Experimental results

## C (Fd-3m, diamond)
Measured results
Grüneisen parameter: 0.96

## TeO2 (paratellurite, 298 K)
Measured results
Grüneisen parameter: 0.9

## Mn2SiO4 (300 K)
Measured results
Grüneisen parameter: 1.1

## Pt (derived from expansion, compressibility and heat capacity)
Measured results
Grüneisen parameter: 2.5

## Ti
Measured results
Grüneisen parameter: 1.2

## RbBr (Fm-3m, rocksalt, low-temperature limit)
Measured results
Grüneisen parameter: -0.03

## SiO2 (P42/mnm, polycrystal, stishovite, 298 K)
Measured results
Grüneisen parameter: 1.6

## Pt
Measured results
Grüneisen parameter: 2.7

## CsBr (283 K)
Measured results
Grüneisen parameter: 2

## Ba (Im-3m, bcc)
Measured results
Grüneisen parameter: 0.86

## Cs (293 K)
Measured results
Grüneisen parameter: 1.3

## SiO2 (amorphous, glass)
Measured results
Grüneisen parameter: 0.036

## TlCl (Pm-3m, CsCl type, 298 K)
Measured results
Grüneisen parameter: 2.4

## CaF2 (high-temperature limit)
Measured results
Grüneisen parameter: 1.9

## EuF2 (Fm-3m, fluorite, thermodynamic, from thermal expansion, compressibility and specific heat)
Measured results
Grüneisen parameter: 1.2

## W
Measured results
Grüneisen parameter: 1.8

## Te (thermodynamic)
Measured results
Grüneisen parameter: 1.3

## Cu (298 K)
Measured results
Grüneisen parameter: 2

## MgAl2O4 (Fd-3m, spinel, natural, ordered, 298 K)
Measured results
Grüneisen parameter: 1.5

## Mn
Measured results
Grüneisen parameter: 2.1

## MnCO3 (R-3c, calcite type, thermodynamic)
Measured results
Grüneisen parameter: 1

## MgO (298 K)
Measured results
Grüneisen parameter: 1.4

## NaCl (300 K)
Measured results
Grüneisen parameter: 1.6

## CaF2 (Fm-3m, fluorite, 298 K)
Measured results
Grüneisen parameter: 1.8